## Al (at 563.5 nm)
Experimental results
reflectance: 92 %

## Cu4Fe5S8 (at 580 nm, haycockite, R2, polished section)
Experimental results
reflectance: 37.3 %

## NiTeSe (at 546 nm, kitkaite, along c)
Experimental results
reflectance: 55.8 %

## Bi2Se3 (R-3m, at 580 nm, paraguanajuatite, R1, lower of two polarisations, natural mineral)
Experimental results
reflectance: 50.5 %

## PbTe (Fm-3m, at 527 nm, altaite, polished section)
Experimental results
reflectance: 70 %

## Au (film, at 650 nm, freshly evaporated)
Experimental results
reflectance: 95.5 %

## Ge (Fd-3m, at 413.3 nm, diamond)
Experimental results
reflectance: 46.3 %

## Si (at 188 nm, polished surface)
Experimental results
reflectance: 64 %

## CuS (P63/mmc, covellite, red light, in the basal plane)
Experimental results
reflectance: 10 %

## Cu5FeS4 (at 600 nm, bornite)
Experimental results
reflectance: 26 %

## Cu (at 190.7 nm, 298 K)
Experimental results
reflectance: 32.9 %

## Ir (film, at 189 nm, opaque film evaporated on glass at 313 K, 298 K)
Experimental results
reflectance: 37 %

## Cu9Fe9S16 (P-42m, at 700 nm, mooihoekite)
Experimental results
reflectance: 40.4 %

## CoO (at 26600 nm, reststrahlen peak maximum, 298 K)
Experimental results
reflectance: 80 %

## Te (polycrystal, at 551 nm, native tellurium, polished section, in air)
Experimental results
reflectance: 63.29 %

## Tl4Hg3Sb2As8S20 (at 580 nm, vrbaite, R1, lower of two polarised reflectances)
Experimental results
reflectance: 28 %